Measured properties

[experimental] FeNb0.6W0.4O4 (intermediate-valence Fe doublet, for Fe, 300 K): quadrupole splitting = 1.13 mm/s
[experimental] FeNb0.8W0.2O4 (Fe2+ doublet, for Fe, 300 K): quadrupole splitting = 1.47 mm/s
[experimental] FeO(OH) (akaganéite, magnetically ordered, first of three sextets, for Fe, 4.2 K): quadrupole splitting = 0.02 mm/s
[experimental] Sn2ClF3 (for Sn): quadrupole splitting = 1.29 mm/s
[experimental] FeO(OH) (γ, for Fe, 298 K): quadrupole splitting = 0.55 mm/s
[experimental] Ti0.95Fe0.05O2 (P42/mnm, polycrystal, rutile, Fe3+ paramagnetic doublet, for Fe, 4.3 K): quadrupole splitting = 0.8 mm/s
[experimental] Fe2SiO4 (fayalite, Fe2+ M2 site, in copper slag, for Fe): quadrupole splitting = 2.88 mm/s
[experimental] Co9S8 (crystalline bulk, for Co): quadrupole splitting = 0.26 mm/s
[experimental] SrFeO2.78 (Fe4+ site, for Fe, 298 K): quadrupole splitting = 0.39 mm/s
[experimental] Mg0.8Zn0.2Fe2O4 (Fd-3m, spinel, tetrahedral A site, magnetic sextet, for Fe, 78 K): quadrupole splitting = 0.05 mm/s
[experimental] USn3 (powder, 235U-containing sample, unirradiated, for Sn, 78 K): quadrupole splitting = 1.37 mm/s
[experimental] FeOCl (for Fe, 300 K): quadrupole splitting = 0.94 mm/s